Reported measurements

Q: What transition pressure has been measured for SiO2 (β-quartz, to α-quartz, 899 K)?
A: 0.2 GPa.

Q: What transition pressure has been measured for CaCO3 (CaCO3-III, to CaCO3-VI, 298 K)?
A: 15 GPa.

Q: What transition pressure has been measured for BeTe (ZnS type, to NaCl or NiAs type, coordination 4 to 6)?
A: 35 GPa.

Q: What transition pressure has been measured for As (to simple cubic, 300 K)?
A: 25 GPa.

Task: give the experimental result for GaN (P63mc, wurtzite, to rocksalt).
Answer: transition pressure 50 GPa

Q: What transition pressure has been measured for GaN (P63mc, powder, wurtzite, to rocksalt)?
A: 52.2 GPa.

Q: What transition pressure has been measured for NaCl?
A: 31 GPa.

Task: give the experimental result for Te (lower of two listed transitions, 298 K).
Answer: transition pressure 4.413 GPa

Q: What transition pressure has been measured for Ba (P63/mmc, hcp, to host-guest structure similar to Sr-V)?
A: 12.4 GPa.

Task: give the experimental result for Tm (P63/mmc, dhcp, to hR24).
Answer: transition pressure 61 GPa

Q: What transition pressure has been measured for GaP (rising pressure, 298 K)?
A: 22 GPa.

Q: What transition pressure has been measured for CdSe (Cmcm, to distorted Cmcm (tentative), on pressure increase, 298 K)?
A: 36 GPa.

Q: What transition pressure has been measured for P (R-3m, rhombohedral (A7 type), to simple cubic, 298 K)?
A: 10 GPa.

Q: What transition pressure has been measured for Na2IrO3 (structural transition with abrupt change in angle beta)?
A: 3 GPa.

Task: give the experimental result for PbO2 (P42/mnm, rutile, to CaCl2 type).
Answer: transition pressure 4 GPa

Task: give the experimental result for LiIn (Fd-3m, NaTl type, to CsCl structure).
Answer: transition pressure 11 GPa